formula & method & density [g/cm³] \\
\hline
LuB2 & experiment & 9.76 \\
NH4MnF3 (Pm-3m, cubic perovskite) & experiment & 2.76 \\
NpO2F2 (R-3m, calculated from X-ray cell) & experiment & 6.41 \\
As2O3 (Fd-3m, cubic) & experiment & 3.874 \\
LuN (theoretical density, cubic) & experiment & 11.59 \\
Pt60Ni15P25 (amorphous, 298 K) & experiment & 15.7 \\
Pb6CrCl6O6(H2O)2 (R-3, yedlinite) & experiment & 5.85 \\
KAlSi3O8 (microcline, triclinic, 298 K) & experiment & 2.561 \\
PuRu (Pm-3m, CsCl type) & experiment & 14.87 \\
In2O3 (298 K) & experiment & 7.08 \\
Y3Al5O12 (Ia-3d, garnet, 100 K) & experiment & 4.56 \\
LiAlSi3O8 (Li-felspar (tetragonal), composition close to LiAlSi3O8, made from albite and LiCl) & experiment & 2.405 \\
Pb4(CO3)2(SO4)(OH)2 (macphersonite, calculated from X-ray cell) & experiment & 6.48 \\
SiO2 (high tridymite (hexagonal), phase stable only above about 400 °C) & experiment & 2.22 \\
Li4Ti5O12 (Fd-3m, spinel, theoretical (X-ray) density) & experiment & 3.5 \\
GaSb & experiment & 5.66 \\
Pb3Si2O7 (barysilite) & experiment & 6.707 \\
KSeCN (290 K) & experiment & 2.564 \\
B2H6 (90 K) & experiment & 0.578 \\
Cu6TlSe4 (sabatierite, orthorhombic) & experiment & 6.83 \\
LiAlSi4O10 (P2/c, petalite) & experiment & 2.378 \\
Cr2Zr & experiment & 6.8 \\
NaAlSiO4 (high carnegieite, cubic, 1023 K) & experiment & 2.401 \\
AlB12 (monoclinic, 291 K) & experiment & 2.55 \\
Ca(Yb0.5Ta0.5)O3 (perovskite-type) & experiment & 6.845 \\
NaI (Tl-activated scintillator) & experiment & 3.678 \\
Tl & experiment & 11.89 \\
Cu(ClO4)2(H2O)6 (monoclinic) & experiment & 2.23 \\
PuB6 & experiment & 7.31 \\
CuS (covellite, 298 K) & experiment & 4.64 \\
Al2O3 (R-3c, corundum, 298 K) & experiment & 4.022 \\
Ca2AsO4Cl (spodiosite type, orthorhombic, directly measured density) & experiment & 3.42 \\